## P (complex cubic, 293 K)
Experimental results
density: 1.83 g/cm³

## Mg0.5MnFe(TeO3)3(H2O)4.5 (P63/m, kinichilite, calculated from X-ray cell)
Experimental results
density: 3.96 g/cm³

## Se (gray, printed as specific gravity)
Experimental results
density: 4.79 g/cm³

## ZrSiO4 (zircon, 298 K)
Experimental results
density: 4.7 g/cm³

## Co0.311Pd0.689 (composition converted from weight percent, 293 K)
Experimental results
density: 11.1 g/cm³

## RhP2 (P21/c, arsenopyrite, 298 K)
Experimental results
density: 6.12 g/cm³

## TiH2 (powder)
Experimental results
density: 3.78 g/cm³

## MgHPO4(H2O)3 (newberyite)
Experimental results
density: 2.13 g/cm³

## AgCl (cerargyrite, given as specific gravity)
Experimental results
density: 5.56 g/cm³

## K2Mg(SeO4)2(H2O)6 (293 K)
Experimental results
density: 2.3645 g/cm³

## K2Sr9Nb20O60 (tetragonal potassium tungsten bronze)
Experimental results
density: 5.058 g/cm³

## Al2O3 (trigonal, 900 K)
Experimental results
density: 3.9302 g/cm³

## CaSO4(H2O)2 (gypsum, given as specific gravity)
Experimental results
density: 2.3 g/cm³

## Cu7Hg6 (I-43m, kolymite, from X-ray cell)
Experimental results
density: 13.11 g/cm³

## TlI (yellow rhombic)
Experimental results
density: 7.1 g/cm³

## Zn (commercial purity, from specific gravity)
Experimental results
density: 7.14 g/cm³

## BaAl2Si2O8 (P21/c, paracelsian, X-ray density from cell)
Experimental results
density: 3.342 g/cm³

## CaSiO3 (β, wollastonite, triclinic)
Experimental results
density: 2.915 g/cm³

## Ba2In2Si3O10S (orthorhombic)
Experimental results
density: 4.837 g/cm³

## K2Mg2(SO4)3 (langbeinite)
Experimental results
density: 2.829 g/cm³

## KBr (673 K)
Experimental results
density: 2.6 g/cm³

## Ca(UO2)3(CO3)(OH)6(H2O)3 (urancalcarite)
Experimental results
density: 4.03 g/cm³

## CaCO3 (aragonite, mother of pearl, microcrystalline)
Experimental results
density: 2.95 g/cm³

## Pd (293 K)
Experimental results
density: 12.01 g/cm³

## Pd(CN)2(NH3)2 (P21/c, cis, monoclinic)
Experimental results
density: 2.41 g/cm³

## Ni3S2 (R32, rhombohedral, 300 K)
Experimental results
density: 5.867 g/cm³

## ZrSiO4 (I41/amd, zircon, natural mineral pebble)
Experimental results
density: 4.695 g/cm³

## KI
Experimental results
density: 3.115 g/cm³

## Li2CoSnS4 (monoclinic, calculated from X-ray cell)
Experimental results
density: 3.139 g/cm³

## Fe2O3 (haematite, specific gravity)
Experimental results
density: 5.3 g/cm³

## Ca5(AsO4)3F (P63/m, svabite, calculated from X-ray cell)
Experimental results
density: 3.708 g/cm³

## OsO2 (tetragonal, 294 K)
Experimental results
density: 11.37 g/cm³